Reported measurements

Q: What bond length has been measured for TiO2 (P42/mnm, rutile, four shorter bonds of distorted octahedron, for Ti-O, 298 K)?
A: 1.9 Å.

Task: give the experimental result for Ni5SnB2O10 (Pnma, B(2) site, one of three distances, for B-O).
Answer: bond length 1.4 Å

Task: give the experimental result for Cs2(Co(H2O)6)3(HPO3)4 (C2/m, mean over the coordination polyhedron, for P-O).
Answer: bond length 1.5 Å

Task: give the experimental result for Sb (for Sb-Sb).
Answer: bond length 2.9 Å

Task: give the experimental result for Ba3Al3P5 (R-3c, Ba1-P2 bond, shortest of three, for Ba-P).
Answer: bond length 3.1 Å

Q: What bond length has been measured for (NH4)2SO4 (paraelectric, N(2)-H(5), for N-H, 298 K)?
A: 0.94 Å.

Q: What bond length has been measured for La (α, hexagonal ABAC, for La-La, 293 K)?
A: 3.7 Å.

Task: give the experimental result for Ba2EuIrO6 (P63/mmc, 6-layer perovskite, shortest Ba-O, Ba2 site, for Ba-O).
Answer: bond length 2.9 Å

Q: What bond length has been measured for Ca4GdO(BO3)3 (Cm, shortest, B(1)-O(5) and B(2)-O(3), for B-O)?
A: 1.4 Å.

Task: give the experimental result for NiAs2 (r, pararammelsbergite, for As-As, 298 K).
Answer: bond length 2.4 Å

Task: give the experimental result for Fe7W6 (R-3m, μ, shortest Fe-Fe distance, for Fe-Fe).
Answer: bond length 2.4 Å

Q: What bond length has been measured for GeSe2 (amorphous, mean distance in glass, for Ge-Se)?
A: 2.4 Å.

Task: give the experimental result for HoCuSi (P63/mmc, Ni2In (ZrBeSi) type, for Ho-Si).
Answer: bond length 3 Å

Task: give the experimental result for Al(SO4)F(H2O)5 (Pbca, khademite, for S-O).
Answer: bond length 1.5 Å

Task: give the experimental result for LiCr3O8 (Cmcm, Cr(VI)-O tetrahedral, average, for Cr-O).
Answer: bond length 1.6 Å

Q: What bond length has been measured for Cs2Pt2(NO2)2(NH3)2Br6 (Pnma, shorter of two listed distances, for Pt-Br)?
A: 2.4 Å.

Task: give the experimental result for Ba2BiInS5 (Cmc21, shortest, for Ba-S, 293 K).
Answer: bond length 3.2 Å

Q: What bond length has been measured for YbB2 (P6/mmm, AlB2 type, shortest metal-boron distance, from lattice constants, for Yb-B)?
A: 2.6 Å.

Task: give the experimental result for Ag3CuS2 (I41/amd, jalpaite, Ag1 site, two nearest S, for Ag-S, 298 K).
Answer: bond length 2.5 Å

Task: give the experimental result for K2MnCl4(H2O)2 (I4/mmm, tetragonal, for Mn-O).
Answer: bond length 2.2 Å

Q: What bond length has been measured for NaNH4SeO4(H2O)2 (II, Na(II)-O11', for Na-O, 148 K)?
A: 2.4 Å.

Q: What bond length has been measured for CsF (NaCl type, for Cs-F)?
A: 3 Å.

Q: What bond length has been measured for Hf (P63/mmc, hcp, for Hf-Hf, 298 K)?
A: 3.1 Å.

Q: What bond length has been measured for YbFe2O4 (R-3m, YbFe2O4 type, shortest Fe-O, to apical O(1), for Fe-O)?
A: 1.9 Å.